{"formula": "Re (298 K)", "source": "experimental", "heat capacity [J/(mol K)]": 25.29}
{"formula": "PbTe (Fm-3m, NaCl type, 300 K)", "source": "experimental", "heat capacity [J/(mol K)]": 50.7}
{"formula": "CaUO4 (298.15 K)", "source": "experimental", "heat capacity [J/(mol K)]": 123.8}
{"formula": "Cd (293 to 373 K)", "source": "experimental", "heat capacity [J/(mol K)]": 26.2}
{"formula": "CdS (298 K)", "source": "experimental", "heat capacity [J/(mol K)]": 47.3}
{"formula": "HgSO4 (298 K)", "source": "experimental", "heat capacity [J/(mol K)]": 102.3}
{"formula": "Pb (mean over 0 to 100 C, 273 to 373 K)", "source": "experimental", "heat capacity [J/(mol K)]": 26.1}
{"formula": "Ca3Al2Si3O12 (grossular, 298.15 K)", "source": "experimental", "heat capacity [J/(mol K)]": 330.22}
{"formula": "Y2.7Yb0.3Ga5O12 (Ia-3d, garnet, 10 at% Yb-doped)", "source": "experimental", "heat capacity [J/(mol K)]": 358}
{"formula": "Fe (mean Cp over the temperature range, 291 to 373 K)", "source": "experimental", "heat capacity [J/(mol K)]": 26.4}
{"formula": "NaBO2 (298 K)", "source": "experimental", "heat capacity [J/(mol K)]": 66.63}
{"formula": "Al2O3 (γ, 298.15 K)", "source": "experimental", "heat capacity [J/(mol K)]": 82.71}
{"formula": "Zr (P63/mmc, hcp, commercially pure (unalloyed reactor grade and grade 702))", "source": "experimental", "heat capacity [J/(mol K)]": 26}
{"formula": "Bi (mean over range, 273 to 373 K)", "source": "experimental", "heat capacity [J/(mol K)]": 25.1}
{"formula": "PtBr3 (298.15 K)", "source": "experimental", "heat capacity [J/(mol K)]": 100.3}
{"formula": "CaCO3 (Pnma, aragonite, 298 K)", "source": "experimental", "heat capacity [J/(mol K)]": 81.87}
{"formula": "W (Im-3m, bcc)", "source": "experimental", "heat capacity [J/(mol K)]": 24.08}
{"formula": "Ge (Fd-3m, diamond structure, 298.15 K)", "source": "experimental", "heat capacity [J/(mol K)]": 23.347}
{"formula": "Yb2O3 (cubic, 293 K)", "source": "experimental", "heat capacity [J/(mol K)]": 120}
{"formula": "Pb (fcc, 298 K)", "source": "experimental", "heat capacity [J/(mol K)]": 26.5}
{"formula": "Sn (I41/amd, β, 298 K)", "source": "experimental", "heat capacity [J/(mol K)]": 26.3}
{"formula": "SiO2 (α, 298 K)", "source": "experimental", "heat capacity [J/(mol K)]": 44.43}
{"formula": "LaCrO3 (perovskite, 300 K)", "source": "experimental", "heat capacity [J/(mol K)]": 110.53}
{"formula": "TiC (298 K)", "source": "experimental", "heat capacity [J/(mol K)]": 33.64}
{"formula": "MnS", "source": "experimental", "heat capacity [J/(mol K)]": 50.68}
{"formula": "NbSi2 (298.15 K)", "source": "experimental", "heat capacity [J/(mol K)]": 64.6}
{"formula": "PrNi5 (298.15 K)", "source": "experimental", "heat capacity [J/(mol K)]": 161.2}
{"formula": "CdCl2 (R-3m, C19, 298.15 K)", "source": "experimental", "heat capacity [J/(mol K)]": 74.57}
{"formula": "Ta (Im-3m, bcc, 273 K)", "source": "experimental", "heat capacity [J/(mol K)]": 25.2}
{"formula": "BiCl3 (298.15 K)", "source": "experimental", "heat capacity [J/(mol K)]": 104.6}
{"formula": "Bi (298 K)", "source": "experimental", "heat capacity [J/(mol K)]": 25.52}
{"formula": "CdSO4 (α, 298 K)", "source": "experimental", "heat capacity [J/(mol K)]": 99.6}